Values from experiment

| composition | density [g/cm³], measured |
|---|---|
| Ca2AsO4Cl (spodiosite type, orthorhombic, directly measured density) | 3.4 |
| HgGa2S4 (chalcopyrite type) | 5 |
| CaMg(CO3)2 (R-3, dolomite) | 2.9 |
| MnSO4(H2O)4 (specific gravity) | 2.3 |
| C (Fd-3m, film, diamond, CVD polycrystalline, typical value) | 3.5 |
| Na6(SO4)2FCl (Fm-3m, sulphohalite, calculated from unit cell) | 2.5 |
| HMnO2 (Pnma, groutite) | 4.1 |
| MgSiO3 (clinoenstatite) | 3.2 |
| NbSi2 (hexagonal) | 5.6 |
| Ar (solid, 4 K) | 1.7 |
| Pu2Si3 (P6/mmm, pseudo-AlB2 type, silicon vacancies on AlB2-type lattice) | 8.8 |
| SrSeO4 (orthorhombic) | 4.2 |
| MnCO3 (rhodochrosite, specific gravity, natural mineral, 298 K) | 3.7 |
| Mn24Pd56P20 (amorphous) | 8.9 |
| AsSb (allemontite) | 6 |
| Ag2CO3 (given as specific gravity) | 6.1 |
| ZnSnSb2 (chalcopyrite) | 5.8 |
| RbAg4I5 (cubic) | 5.4 |
| Cs2Ca(VO3)4(H2O)5 (orthorhombic) | 2.5 |
| TlBr | 7.6 |
| AuCN (hexagonal) | 7.1 |
| Lu (293 K) | 9.8 |
| NaInSi2O6 (C2/c, pyroxene, calculated from X-ray cell) | 4.1 |
| LiCoO2 (α-NaFeO2 type) | 5.2 |
| Cu2GeTe3 (cubic) | 6.1 |
| MgSiO3 (rhombic enstatite) | 3.2 |
| K2Si2O5 | 2.5 |
| SiO2 (high quartz (hexagonal), high-temperature phase, stable 573-870 C) | 2.5 |
| TiClO (orthorhombic) | 3.1 |
| BrF5 (Cmc21, 212 K) | 3.1 |
| Cr3Si | 6.5 |
| Ho7NiI12 (R-3, X-ray density, 293 K) | 6.3 |